Experimental results

[measured] Cu (99.9- purity, 293 K): linear thermal expansion coefficient = 16.2 10⁻⁶/K
[measured] Mo (2000 K): linear thermal expansion coefficient = 9.6 10⁻⁶/K
[measured] ZrV2O7 (mean linear coefficient, 373 to 773 K): linear thermal expansion coefficient = -10.8 10⁻⁶/K
[measured] MgO (Fm-3m, rock-salt, 273 to 1273 K): linear thermal expansion coefficient = 13.9 10⁻⁶/K
[measured] YBa2Cu3O7 (along b, 298 to 1200 K): linear thermal expansion coefficient = 7 10⁻⁶/K
[measured] Si: linear thermal expansion coefficient = 2.52 10⁻⁶/K
[measured] Cd (along a, 293 K): linear thermal expansion coefficient = 19.8 10⁻⁶/K
[measured] Mn (I-43m, α, recommended value, 100 K): linear thermal expansion coefficient = 10.2 10⁻⁶/K